Values from experiment

By experiment, one obtains for CrS (C2/c) a Curie-Weiss temperature of -695 K.

By experiment, one obtains for CsMnF4 (powder) a Curie-Weiss temperature of 27 K.

By experiment, one obtains for UAsSe (P4/nmm, ZrSiS type) a Curie-Weiss temperature of -195 K.

By experiment, one obtains for FeBr2 (P-3m1, CdI2 type, along c) a Curie-Weiss temperature of 3.5 K.